## Fe0.967Cr0.033 (for Fe, 953 to 1093 K)
Measured results
diffusion prefactor D0: 4 cm²/s

## Fe0.918Si0.082 (polycrystal, for Fe, 1073 to 1573 K)
Measured results
diffusion prefactor D0: 0.5 cm²/s

## Nb (bcc, dilute limit, for D)
Measured results
diffusion prefactor D0: 0.00052 cm²/s

## Ag (Fm-3m, fcc, for Ag, 873 to 1221 K)
Measured results
diffusion prefactor D0: 0.72 cm²/s